Measured properties

According to lab measurements, C (Fd-3m, diamond, natural specimen, 298 K) has a density of 3.5155 g/cm³. In the laboratory, Mg3N2 (cubic, 298 K) shows a density of 2.71 g/cm³. According to lab measurements, MnWO4 (huebnerite) has a density of 7.1 g/cm³. According to lab measurements, CeFCO3 (hexagonal) has a density of 5 g/cm³. In the laboratory, Cr2AlC (theoretical (full) density) shows a density of 5.23 g/cm³. In the laboratory, K2SiF6 (hieratite) shows a density of 2.75 g/cm³. According to lab measurements, MgFe2O4 (Fd-3m, spinel) has a density of 4.547 g/cm³. In the laboratory, Al2O3 (ceramic, translucent, 0.1% MgO, under 0.5% porosity, 298 K) shows a density of 3.98 g/cm³. According to lab measurements, IrSn1.5S1.5 (skutterudite-type, ordered anions, 298 K) has a density of 8.42 g/cm³. In the laboratory, TiO2 shows a density of 4.29 g/cm³. According to lab measurements, Pb2Mn2O2Si2O7 (kentrolite) has a density of 6.2 g/cm³. In the laboratory, MgSO4(H2O)6 (C2/c, hexahydrite) shows a density of 1.75 g/cm³.